| composition | hole mobility [cm²/(V s)], experimental |
|---|---|
| Si (intrinsic, typical value) | 500 |
| Si (1.3e+16 carriers per cm³, majority carriers, p-type Czochralski, compensated with B and P) | 326 |
| Cu25.58In12.96Ga14.1Se47.36 (I-42d, film, 2.3e+17 carriers per cm³, chalcopyrite, p-type polycrystalline film, 1 um grains, annealed under vacuum, Se-poor) | 8.5 |
| In0.15Ga0.85N (film, 1e+18 carriers per cm³, p-type, Mg-doped, thermally activated, Hall, 298 K) | 6 |
| Bi2Te3 (rhombohedral, 300 K) | 400 |
| Si (8.2e+19 carriers per cm³, p-type, B-doped, Hall, 298 K) | 38 |
| CdS0.27Te0.73 (film, 6.4e+15 carriers per cm³, p-type, co-sputtered film, Hall) | 14 |
| GaAs (film, 4.5e+15 carriers per cm³, p-type, unintentionally doped, (111) epitaxial 39 um film on Verneuil spinel, Hall) | 316 |
| C (film, diamond, B-doped homoepitaxial film, [B] 1.5e17 cm-3, maximum mobility near 250 K, 250 K) | 479 |
| SnSe (300 K) | 200 |
| Al0.1In0.9Sb (298 K) | 600 |
| CoSb3 (1.6e+19 carriers per cm³, skutterudite, p-type, doped with 0.1 at.% Sn, 298 K) | 590 |